Experimental results

formula & method & quadrupole splitting [mm/s] \\
\hline
FeTiO3 (ilmenite, ilmenite component in lunar fines, for Fe, 78 K) & experiment & 1.1 \\
FeS2 (Pa-3, powder, pyrite, inclusions in alabandite ore, for Fe, 298 K) & experiment & 0.63 \\